## Bi (adiabatic, 298 K)
Experimental results
elastic constant C12: 24.88 GPa

## Mg
Experimental results
elastic constant C12: 25.7 GPa

## ScAlO3 (orthorhombic perovskite, orthorhombic axes, Pbnm setting)
Experimental results
elastic constant C12: 129 GPa

## CdS (P63mc, wurtzite, 300 K)
Experimental results
elastic constant C12: 58.1 GPa